Researchers measured SrUO4 (shortest bond, in uranyl group, for U-O) and found that its bond length is 1.91 Å.
When KBr (Fm-3m, rock salt, for K-Br) is measured, the bond length is 3.3 Å.
When TiO2 (P42/mnm, rutile, the other two bonds of the octahedron, for Ti-O) is measured, the bond length is 1.984 Å.
When Tm (to 6 neighbours in same close-packed layer, for Tm-Tm, 298 K) is measured, the bond length is 3.538 Å.
When ReSeTe (within tetrahedral Re4 cluster, for Re-Re) is measured, the bond length is 2.785 Å.
Researchers measured Cs2MnCl4(H2O)2 (P-1, oxygen of water, for Mn-O) and found that its bond length is 2.13 Å.
Researchers measured S (P212121, α-S18 (endo-cyclo-S18), orthorhombic, mean over the ring, for S-S, 298 K) and found that its bond length is 2.059 Å.
Researchers measured Cu3PS2.36Se1.64 (Cu2 to mixed chalcogen site 1, for Cu-(S,Se)) and found that its bond length is 2.308 Å.
When Tl (P63/mmc, α, hexagonal, for Tl-Tl) is measured, the bond length is 3.408 Å.
Researchers measured Cs2Pt(CN)4(FHF)0.39 (tetragonal, for Pt-Pt) and found that its bond length is 2.83 Å.
When Ca3Fe2Si3O12 (Ia-3d, andradite (garnet), for Si-O) is measured, the bond length is 1.649 Å.
Researchers measured Gd (for Gd-Gd, 293 K) and found that its bond length is 3.573 Å.
When CoCl2(H2O)6 (monoclinic, for Co-Cl) is measured, the bond length is 2.43 Å.
When Na0.21Nb6Cl10.5O3 (mean, apical (outer) O ligand, for Nb-O) is measured, the bond length is 2.228 Å.
When AlN (for Al-N) is measured, the bond length is 1.89 Å.
Researchers measured Cu0.92Ti2S4 (Fd-3m, spinel, for Cu-S) and found that its bond length is 2.26 Å.
Researchers measured LiCrS2 (for Cr-S) and found that its bond length is 2.4 Å.
When NH4POS(NH2)2 (P21, longer of two P-N bonds, for P-N) is measured, the bond length is 1.679 Å.
When Na2U2O7 (R-3m, for U-O) is measured, the bond length is 1.87 Å.
Researchers measured K3MoF6 (for Mo-F) and found that its bond length is 2 Å.
When KLi6IrO6 (R-3m, stuffed α-Li6UO6 type, shorter of two distances, for K-O) is measured, the bond length is 2.95 Å.
Researchers measured Mn3GaC (polycrystal, cubic antiperovskite, for Mn-C, 300 K) and found that its bond length is 1.923 Å.
Researchers measured GdSi1.4 (Imma, α-GdSi2 type, shortest Gd-Si(1), Si-deficient, nominally GdSi2, for Gd-Si) and found that its bond length is 2.95 Å.
Researchers measured MgCO3 (R-3c, magnesite, natural crystal, uncorrected for riding motion, for C-O) and found that its bond length is 1.2851 Å.